Reported measurements

Experiment gives ZrO2 (at 589 nm, baddeleyite) a refractive index of 2.19.